Reported measurements

Re (printed as specific gravity) was studied experimentally, and its density equals 21 g/cm³.
AlB12 (specific gravity) was studied experimentally, and its density equals 2.6 g/cm³.
FeAsO4(H2O)2 (Pbca, scorodite, calculated from unit cell) was studied experimentally, and its density equals 3.3 g/cm³.
UB2 (hexagonal, theoretical density) was studied experimentally, and its density equals 13 g/cm³.
As measured, ZnAl2Se4 (Fd-3m, spinel, high-pressure phase, made at 4.5 GPa and 400 C) is found to have a density of 4.8 g/cm³.
As measured, Li3As (P63/mmc, Na3As type) is found to have a density of 2.5 g/cm³.
As measured, CaTiO3 (perovskite, from specific gravity) is found to have a density of 4 g/cm³.
Mg2Sn (1018 K) was studied experimentally, and its density equals 3.5 g/cm³.
Mn5(SiO4)2(OH)2 (P21/c, alleghanyite, directly measured density) was studied experimentally, and its density equals 4 g/cm³.
As measured, Pu (given as specific gravity) is found to have a density of 20 g/cm³.
As measured, FeSiO3 (Pbca, orthoferrosilite (enstatite type), 298 K) is found to have a density of 4 g/cm³.
As measured, EuB6 is found to have a density of 5 g/cm³.